Measurements on Tb (α', ferromagnetic moment at about 0 K) yield a saturation moment per atom of 9.3 μB.